Experimental results

composition	elastic constant C15 (experimental) [GPa]
KAlSi3O8 (microcline, 298 K)	-0.2
CoSO4(H2O)7 (monoclinic, 298 K)	1.6
CaSO4(H2O)2 (gypsum)	-11